Experimental results

GaAs (F-43m, zincblende, shallow donor, for Sn) | experimental | defect level below the conduction band 0.006 eV